Laboratory data

formula	activation energy of diffusion (measured) [eV]
PbSe (for Cl, 673 to 1123 K)	0.45
Si (for Sb)	3.89
ZnSe (for Li, 1223 to 1253 K)	0.49
SiO2 (amorphous, film, ion implanted, N2 ambient, for As)	4.7
LiTaO3 (for Zn, along c)	2.21
KCl (Ce3+ diffusant, surface source, concentration independent, for Ce, 773 to 973 K)	1.03
Nb (dilute, for N, 423 to 568 K)	1.52
Cu (bulk electromigration activation energy, for Cu)	2.1
Hf (α (hcp), self-diffusion, second of two listed values, for Hf)	3.62
Mg2SiO4 (buffer not determined, for Mg, 1217 to 1676 K)	3.72
Ta (bcc, dilute limit, highest of three temperature ranges, for H)	0.167
Fe76.3Al23.7 (for Fe)	2.44
Si (singly negative defect component, equilibrium, for As)	4.05
SiO2 (amorphous, P2O5 vapor source, N2 ambient, high P concentration, for P)	2.3
Cr (bcc, self-diffusion, for Cr)	4.51
GaAs (for Ag, 773 to 1423 K)	0.8
PbI2 (for Pb, 533 to 593 K)	1.37
GaAs (F-43m, zincblende, for Au)	2.64
KCl (from mobility, for Au)	1.2926
AgCl (for Ag, 403 to 673 K)	0.982
NiCr2O4 (for Fe)	2.6
Au (for Ag)	1.7432
InAs (for As, 1013 to 1173 K)	4.45
InP (F-43m, zincblende, for P, 1176 to 1283 K)	5.65